Values from experiment

formula, source, standard entropy [J/(mol K)]
"KCl (Fm-3m, B1, 298 K)", measured, 83
Li (298 K), measured, 29
Tl2Se (298.15 K), measured, 174
Pb(BO2)2 (298 K), measured, 131
B10H14 (298.15 K), measured, 177
Cu2TlTe2 (298 K), measured, 237
Ce2C3 (298 K), measured, 174
Ag2O (298 K), measured, 122
BiOCl (298 K), measured, 103
"Sr2TiO4 (tetragonal, 298 K)", measured, 159
"ScF3 (hexagonal, 298 K)", measured, 89
"As2O3 (arsenolite, 298 K)", measured, 107
TiH2, measured, 29
Mo3Si (298 K), measured, 106
Ca (298 K), measured, 42
ThC1.94 (298 K), measured, 68
"BeCl2 (β, 298 K)", measured, 76
ErCl3(H2O)6 (monoclinic), measured, 399
"CdCO3 (otavite, 298.15 K)", measured, 104
"KClO3 (monoclinic, 298 K)", measured, 143
Co(NH3)6Cl3 (monoclinic), measured, 255
"LiB3O5 (orthorhombic, 298 K)", measured, 96
CsCl (298 K), measured, 101
"Ca6Al2(CO3)3(OH)12(H2O)26 (tricarboaluminate, 298 K)", measured, 1860
Ca (298.15 K), measured, 42
MgCr2O4 (cubic), measured, 119
"RuS2 (Pa-3, pyrite type, 298 K)", measured, 54
I2 (298 K), measured, 116
"Al2SiO5 (andalusite, 298.15 K)", measured, 92
"CuSO4(H2O)5 (chalcanthite, 298 K)", measured, 300
VO2, measured, 47
"La2S3 (rhomb, 298 K)", measured, 165